Task: give the experimental result for V (Im-3m, bcc, for V-V, 293 K).
Answer: bond length 2.632 Å

Task: give the experimental result for Na2SiO3(H2O)9 (mean Si-O distance in the silicate tetrahedra, for Si-O).
Answer: bond length 1.631 Å

Q: What bond length has been measured for CdS (F-43m, zincblende, for Cd-S)?
A: 2.53 Å.

Task: give the experimental result for Sc7Cl12B (R-3, for Sc-B).
Answer: bond length 2.324 Å

Task: give the experimental result for ThNi2Si2 (I4/mmm, ThCr2Si2 type, for Si-Si).
Answer: bond length 2.56 Å

Task: give the experimental result for CaTe (Fm-3m, rock-salt, for Ca-Te).
Answer: bond length 3.178 Å

Task: give the experimental result for UPTe (Cm, for U-Te, 120 K).
Answer: bond length 3.155 Å

Q: What bond length has been measured for Cs2MnCl4(H2O)2 (shortest of several Mn-Cl distances, for Mn-Cl)?
A: 2.54 Å.

Q: What bond length has been measured for BaAg2SnSe4 (I222, for Ag-Se)?
A: 2.91 Å.

Task: give the experimental result for ClF3 (solid, shorter of two bond lengths in T-shaped molecule, for Cl-F).
Answer: bond length 1.621 Å

Q: What bond length has been measured for SiO2 (P42/mnm, stishovite, average Si-O distance, six-coordinated Si, for Si-O)?
A: 1.78 Å.

Q: What bond length has been measured for LiZn2Mo3O8 (Mo1-O4 bond, for Mo-O)?
A: 2.079 Å.

Q: What bond length has been measured for Zn2P2O7 (C2/c, α, shortest at Zn(1) site, for Zn-O)?
A: 2.033 Å.

Q: What bond length has been measured for V7Al45 (α', V(3)-V(3), for V-V)?
A: 2.64 Å.

Task: give the experimental result for GaP (tetrahedrally coordinated structure, for Ga-P).
Answer: bond length 2.35 Å

Q: What bond length has been measured for Pd (Fm-3m, fcc, for Pd-Pd, 298 K)?
A: 2.75 Å.

Task: give the experimental result for Cs2Pt(CN)4(H2O)1 (P61, intra-chain Pt-Pt stacking distance, for Pt-Pt).
Answer: bond length 3.543 Å

Task: give the experimental result for NaBO2 (longer of two distinct B-O distances in B3O6 ring anion, for B-O).
Answer: bond length 1.433 Å

Task: give the experimental result for Hg2SO4 (for Hg-Hg).
Answer: bond length 2.5 Å

Q: What bond length has been measured for (NH4)3H(SO4)2 (letovicite, mean of three S-O bonds, excluding S-OH; H disordered over two positions, for S-O)?
A: 1.459 Å.

Q: What bond length has been measured for BeO (for Be-O)?
A: 1.64 Å.

Q: What bond length has been measured for WOCl4 (I4, for W-Cl)?
A: 2.29 Å.

Q: What bond length has been measured for CaWO4 (I41/a, scheelite, four longer of eight Ca-O bonds, for Ca-O)?
A: 2.479 Å.

Task: give the experimental result for TiB2 (AlB2 type, for B-B).
Answer: bond length 1.748 Å